Experimental results

composition & method & bond length [Å] \\
\hline
K2Mo6Se6 (P63/m, Tl2Mo6Se6 type, shortest of the cation-chalcogen distances, for K-Se) & experiment & 3.448 \\
LiEu3O4 (Pnma, shortest Li-O distance, for Li-O) & experiment & 1.86 \\
Cs2Re3Br11 (bridging Br, for Re-Br) & experiment & 2.55 \\
ZrO2 (monoclinic, three shorter Zr-O bonds of sevenfold coordination, for Zr-O) & experiment & 2.07 \\
Y3Al5O12 (six-coordinate Al site, for Al-O) & experiment & 1.937 \\
MnCl2(H2O)2 (C2/m, monoclinic, CoCl2·2H2O type, for Mn-O, 298 K) & experiment & 2.15 \\
Fe (α, for Fe-Fe) & experiment & 2.48 \\
SrCrF4 (planar four-coordinate Cr, for Cr-F) & experiment & 1.98 \\
K4Bi2Br10(H2O)4 (average terminal bond, for Bi-Br) & experiment & 2.805 \\
AsS (realgar, average over 4 As sites, for As-S) & experiment & 2.23 \\
Na3IrH6 (for Ir-H) & experiment & 1.68 \\
ZnF2(Pb5(CrO4)3SiO4)2 (P-1, hemihedrite, Cr(2)-O(8), for Cr-O) & experiment & 1.68 \\
NaAlSi3O8 (low albite, mean, 7-coordinated Na site, for Na-O) & experiment & 2.634 \\
ZrO2 (fluorite, for Zr-O) & experiment & 2.2 \\
V7S8 (P3221, eliopoulosite, mean of V6 octahedron, natural crystal with minor Ni, Fe, for V-S) & experiment & 2.413 \\
Pu (γ (orthorhombic), for Pu-Pu) & experiment & 3.026 \\
Hg2Mn2SF6 (Fd-3m, powder, pyrochlore, for Hg-F) & experiment & 2.776 \\
NH4HgCl3(H2O) (for Hg-Cl) & experiment & 2.37 \\
IrSb2 (P21/c, arsenopyrite type, for Sb-Sb, 298 K) & experiment & 2.81 \\
Ba(HSO4)2(H2SO4)3 (mean S-O (not S-OH) in H2SO4 groups, for S-O) & experiment & 1.434 \\
AgBr (for Ag-Br) & experiment & 2.887 \\
LaRe2Si2 (Imma, for La-Si) & experiment & 3.13 \\
Mo3Si (Pm-3n, V3Si type, for Mo-Si) & experiment & 2.73 \\
Be (α, hP2, for Be-Be, 298 K) & experiment & 2.225 \\
SrAg2Ge2 (I4/mmm, ThCr2Si2 type, for Ge-Ge) & experiment & 2.48 \\
Be3P2 (Ia-3, anti-Mn2O3 type, for Be-P) & experiment & 2.2 \\
V2O3 (corundum, for V-O) & experiment & 2.05 \\
KAlSi3O8 (low microcline, mean over T1m tetrahedron, Pontiskalk, for Si-O) & experiment & 1.613 \\
BaCrO3 (P63/mmc, 6H, Cr(2)-O(2), for Cr-O) & experiment & 1.904 \\
HgWO4 (shortest of distorted octahedron, for Hg-O) & experiment & 2.044 \\
TiO2 (I41/amd, anatase, four shorter bonds of octahedron, for Ti-O) & experiment & 1.937 \\
NiAs (P63/mmc, NiAs type, for Ni-Ni) & experiment & 2.52 \\